Values from experiment

formula & method & Grüneisen parameter \\
\hline
NaCl (high-temperature limit) & experiment & 1.57 \\
Xe (fcc) & experiment & 2.65 \\
Al2O3 (R-3c, polycrystal, α, approximate, 1000 K) & experiment & 1.35 \\
Cs (298 K) & experiment & 1.49 \\
Fe2SiO4 (500 K) & experiment & 1.16 \\
Ge (Fd-3m, diamond) & experiment & 0.77 \\
Zn (close-packed) & experiment & 2 \\
LiCl (Fm-3m, rock salt, from measured expansion, bulk modulus and Cp, 300 K) & experiment & 1.639 \\